{"formula": "CdSe (at 10600 nm, in the basal plane)", "source": "lab-measured", "refractive index": 2.445}
{"formula": "GaAs (at 700 nm, 300 K)", "source": "lab-measured", "refractive index": 3.65}
{"formula": "ThO2 (film, at 400 nm)", "source": "lab-measured", "refractive index": 1.894}
{"formula": "Al6Si2O13 (at 589 nm, mullite, synthetic, middle principal value)", "source": "lab-measured", "refractive index": 1.644}
{"formula": "B (film, at 2400 nm)", "source": "lab-measured", "refractive index": 3.7}
{"formula": "K6Ce2(SO4)6(H2O) (at 589 nm, greatest principal value)", "source": "lab-measured", "refractive index": 1.59}
{"formula": "Fe2O3 (R-3c, hematite, along c)", "source": "lab-measured", "refractive index": 2.797}
{"formula": "NaClO3 (P213, at 589 nm, G0_3)", "source": "lab-measured", "refractive index": 1.5151}
{"formula": "BaAl2Si2O8 (at 589 nm, celsian, least principal value)", "source": "lab-measured", "refractive index": 1.583}
{"formula": "Bi (at 668 nm, bulk metal)", "source": "lab-measured", "refractive index": 1.96}
{"formula": "Mg(ClO4)2(H2O)6 (at 589 nm, in the basal plane)", "source": "lab-measured", "refractive index": 1.482}
{"formula": "Ba2ZnGe2O7 (at 589 nm, middle principal value)", "source": "lab-measured", "refractive index": 1.752}